Laboratory data

CdSeO3 (β, γ, approximate, derived from dissolution enthalpy, 298 K) | lab-measured | formation enthalpy -586.7 kJ/mol
FeS (α, iron-rich pyrrhotite) | lab-measured | formation enthalpy -100 kJ/mol